When Cd(CN)2 (298 K) is measured, the formation enthalpy is 36.2 kcal/mol. Researchers measured MgF2 (298 K) and found that its formation enthalpy is -264 kcal/mol. Researchers measured CuBr (F-43m, sphalerite, 298 K) and found that its formation enthalpy is -25.1 kcal/mol. Researchers measured Ho2O3 (body-centred cubic, 298.15 K) and found that its formation enthalpy is -449.5 kcal/mol. Researchers measured Cu2O (291 K) and found that its formation enthalpy is -42.5 kcal/mol. When Zn(NO3)2(H2O)2 (298 K) is measured, the formation enthalpy is -264.94 kcal/mol. Researchers measured PbI2 (298 K) and found that its formation enthalpy is -41.85 kcal/mol. Researchers measured As2O3 (porcelain-like, from crystalline arsenic) and found that its formation enthalpy is -156.4 kcal/mol. When NaBO2 is measured, the formation enthalpy is -231.7 kcal/mol. When TeCl4 (298 K) is measured, the formation enthalpy is -77.4 kcal/mol. Researchers measured FeSi2 (β, 298 K) and found that its formation enthalpy is -19.4 kcal/mol. Researchers measured KAl(SO4)2(H2O)3 (298 K) and found that its formation enthalpy is -814 kcal/mol. Researchers measured Na2Al2Si6O16 (crystalline, not glass, 298 K) and found that its formation enthalpy is -1880.8 kcal/mol. Researchers measured NiCl2(H2O)4 (298 K) and found that its formation enthalpy is -364.7 kcal/mol. When InCl3 (298 K) is measured, the formation enthalpy is -126 kcal/mol. When RbI (298 K) is measured, the formation enthalpy is -79 kcal/mol. When CdTe is measured, the formation enthalpy is -24.1 kcal/mol. When PdF2 (298 K) is measured, the formation enthalpy is -112 kcal/mol. When B4C (298 K) is measured, the formation enthalpy is -17.1 kcal/mol. When CdO (291 K) is measured, the formation enthalpy is -63 kcal/mol. Researchers measured Pb3O4 (red lead, 298 K) and found that its formation enthalpy is -171.7 kcal/mol. When Ni3Si (Pm-3m, β', cubic) is measured, the formation enthalpy is -35.5 kcal/mol. When Nd3S4 (298 K) is measured, the formation enthalpy is -388 kcal/mol. When V5Si3 (298 K) is measured, the formation enthalpy is -94 kcal/mol.